{"formula": "Bi2Te3 (R-3m, tetradymite type)", "source": "measured", "unit cell": "a = 4.386 Å"}